Experimental results

H2O (ice, 273 K) | lab-measured | thermal conductivity 2.19 W/(m K)
Al2O3 (whisker, 298 K) | lab-measured | thermal conductivity 24 W/(m K)
S (plastic, 273 K) | lab-measured | thermal conductivity 0.197 W/(m K)
Mn (293 K) | lab-measured | thermal conductivity 7.78 W/(m K)
Zr (2000 K) | lab-measured | thermal conductivity 33.1 W/(m K)
Er (polycrystal, 273.2 K) | lab-measured | thermal conductivity 15 W/(m K)
Si (300 K) | lab-measured | thermal conductivity 143 W/(m K)
Si3N4 (ceramic, 298 K) | lab-measured | thermal conductivity 27 W/(m K)